{"formula": "Sm2(Zr0.8Ce0.2)2O7 (ceramic, defect fluorite, average over temperature)", "source": "lab-measured", "thermal conductivity [W/(m K)]": 1.6}